Laboratory data

- AlN (ceramic, commercial substrate grade): linear thermal expansion coefficient (experimental) 4.6 10⁻⁶/K
- Pt (mean over range, 273 to 373 K): linear thermal expansion coefficient (experimental) 9 10⁻⁶/K
- SiO2 (amorphous, fused quartz, printed only as quartz, 273 to 1273 K): linear thermal expansion coefficient (experimental) 0.54 10⁻⁶/K
- Si (diamond cubic, 300 K): linear thermal expansion coefficient (experimental) 2.6 10⁻⁶/K
- Fe (commercial purity, 293 K): linear thermal expansion coefficient (experimental) 12 10⁻⁶/K
- K2CO3 (293 to 873 K): linear thermal expansion coefficient (experimental) 58 10⁻⁶/K
- Al(OH)3 (along b): linear thermal expansion coefficient (experimental) 11 10⁻⁶/K
- Ni (600 K): linear thermal expansion coefficient (experimental) 17 10⁻⁶/K
- Al2O3 (ceramic, sintered): linear thermal expansion coefficient (experimental) 7.8 10⁻⁶/K
- Al2O3 (hexagonal): linear thermal expansion coefficient (experimental) 8.4 10⁻⁶/K
- Si3N4 (amorphous, film, mask membrane, may be nonstoichiometric): linear thermal expansion coefficient (experimental) 2.7 10⁻⁶/K
- C (hexagonal, along c, 293 to 1073 K): linear thermal expansion coefficient (experimental) 28 10⁻⁶/K
- SiO2 (amorphous, 500 K): linear thermal expansion coefficient (experimental) 0.58 10⁻⁶/K
- Eu (bcc): linear thermal expansion coefficient (experimental) 32 10⁻⁶/K
- VO2 (P42/mnm, rutile, metallic phase, just above the 340 K transition, along c): linear thermal expansion coefficient (experimental) 26 10⁻⁶/K
- Mo (100 K): linear thermal expansion coefficient (experimental) 2.8 10⁻⁶/K
- Ba (Im-3m, bcc, 273 to 373 K): linear thermal expansion coefficient (experimental) 19 10⁻⁶/K
- Ti (typical value, 298 K): linear thermal expansion coefficient (experimental) 8.4 10⁻⁶/K
- Mg (along c, 293 to 473 K): linear thermal expansion coefficient (experimental) 28 10⁻⁶/K
- InSb (F-43m, zincblende, 70 K): linear thermal expansion coefficient (experimental) 0.89 10⁻⁶/K
- La0.8Sr0.2CoO3 (ceramic, perovskite, in air, oxygen-deficient (3-delta), 303 to 1273 K): linear thermal expansion coefficient (experimental) 18 10⁻⁶/K
- Lu2W3O12 (along b, 393 to 893 K): linear thermal expansion coefficient (experimental) -2.2 10⁻⁶/K
- Zr (Hf content below 0.01%, along c, 673 K): linear thermal expansion coefficient (experimental) 12 10⁻⁶/K
- Y2O3 (ceramic, cubic, mean, up to 1000 C, in argon): linear thermal expansion coefficient (experimental) 7.1 10⁻⁶/K
- CaWO4 (I41/a, polycrystal, scheelite, 298 to 1123 K): linear thermal expansion coefficient (experimental) 14 10⁻⁶/K
- Al (mean over 0 to 100 °C, 273.15 to 373.15 K): linear thermal expansion coefficient (experimental) 23 10⁻⁶/K
- MgAl2O4 (Fd-3m, ceramic, spinel, 293 to 773 K): linear thermal expansion coefficient (experimental) 7.3 10⁻⁶/K
- KAlSi2O6 (high leucite, cubic): linear thermal expansion coefficient (experimental) 10 10⁻⁶/K
- W (99.5 wt% W, sintered, hot swaged and annealed): linear thermal expansion coefficient (experimental) 4.5 10⁻⁶/K
- BN (F-43m, zinc blende (c-BN), 700 K): linear thermal expansion coefficient (experimental) 4 10⁻⁶/K